Researchers measured SnI2 (298.15 K) and found that its heat capacity is 78.45 J/(mol K).
Researchers measured Zn (mean specific heat) and found that its heat capacity is 25.7 J/(mol K).
Researchers measured W (Im-3m, bcc, mean over range, 293 to 373 K) and found that its heat capacity is 26.2 J/(mol K).
Researchers measured Au(OH)3 (298 K) and found that its heat capacity is 94 J/(mol K).
Researchers measured TiB2 (298 K) and found that its heat capacity is 44.3 J/(mol K).
Researchers measured Fe2TiO5 (pseudobrookite, 298 K) and found that its heat capacity is 164.3 J/(mol K).
Researchers measured Ca(BO2)2 (298 K) and found that its heat capacity is 103.98 J/(mol K).
When MgCl2 (321 K) is measured, the heat capacity is 76.8 J/(mol K).